Rh₃Y is a metal (Eg = 0 eV). Rh₃La₇ is a metallic conductor, and has no band gap.